Experimental results

Task: give the experimental result for BF3(H2S)7 (incongruent).
Answer: melting point -99 °C

Q: What melting point has been measured for KPbBiSe3 (cubic)?
A: 923 °C.

Task: give the experimental result for MoF5 (triple point).
Answer: melting point 67 °C

Q: What melting point has been measured for PbWO4?
A: 1125 °C.

Task: give the experimental result for Nd1.1Fe4B4 (Pccn, orthorhombic, incongruent).
Answer: melting point 1345 °C

Task: give the experimental result for H2S.
Answer: melting point -82.6 °C

Task: give the experimental result for BaB4O7.
Answer: melting point 910 °C

Q: What melting point has been measured for Yb (Fm-3m, fcc)?
A: 819 °C.

Q: What melting point has been measured for W2C (hexagonal)?
A: 2795 °C.

Q: What melting point has been measured for Pt0.892Rh0.108?
A: 1826 °C.

Task: give the experimental result for ZnBr2.
Answer: melting point 390 °C

Q: What melting point has been measured for NaNbO3 (congruent)?
A: 1412 °C.

Task: give the experimental result for U.
Answer: melting point 1140 °C

Task: give the experimental result for Ta0.675Mo0.325 (polycrystal, arc melted).
Answer: melting point 2850 °C

Q: What melting point has been measured for Cs2Sn3S11 (monoclinic, incongruent)?
A: 436 °C.

Task: give the experimental result for ReB.
Answer: melting point 2100 °C

Q: What melting point has been measured for LiNbO3 (R3c, congruent composition, Li/Nb = 0.944)?
A: 1255 °C.

Q: What melting point has been measured for W2C (orthorhombic)?
A: 2730 °C.

Task: give the experimental result for YFe3 (congruent).
Answer: melting point 1400 °C

Q: What melting point has been measured for BaS (approximate)?
A: 2250 °C.

Q: What melting point has been measured for Ta0.8Zr0.2C?
A: 3930 °C.

Task: give the experimental result for Y2C3.
Answer: melting point 1800 °C

Q: What melting point has been measured for SiClI3?
A: 2 °C.

Task: give the experimental result for Hg3Tl2Se4 (β, incongruent).
Answer: melting point 418 °C

Q: What melting point has been measured for CdSiP2 (or peritectic or liquidus temperature)?
A: 1120 °C.

Task: give the experimental result for ErI3 (hexagonal).
Answer: melting point 1000 °C

Task: give the experimental result for Cu2Mg.
Answer: melting point 819 °C

Q: What melting point has been measured for FeAl2O4 (Fd-3m, spinel)?
A: 1780 °C.

Task: give the experimental result for ScCl3.
Answer: melting point 966 °C

Q: What melting point has been measured for Na2B4O7 (commercial anhydrous borax reagent)?
A: 742 °C.

Task: give the experimental result for Al3Zr (I4/mmm, D0_23, congruent).
Answer: melting point 1577 °C

Q: What melting point has been measured for HgTl4S3 (incongruent)?
A: 280 °C.